Reported measurements

By experiment, one obtains for Ba2NaNb5O15 (unclamped (constant stress), along c, 298 K) a static permittivity of 51. Measurements on Al2O3 (ceramic, 99.9% pure, sintered, at 10 GHz, 298 K) yield a static permittivity of 9.8.